compound	density (lab-measured) [g/cm³]
Gd3Ga5O12 (Ia-3d, garnet)	7.1
Cu2CoSnS4 (tetragonal, calculated from lattice parameters)	4.6